Values from experiment

| composition | density [g/cm³], experimental |
|---|---|
| MnCO3 (R-3c, rhodochrosite, from specific gravity) | 3.7 |
| Na8K2(SO4)5 (aphthitalite) | 2.7 |
| CdS (F-43m, β, zincblende) | 4.9 |
| In1.8Sb0.2Se3 (hexagonal) | 6 |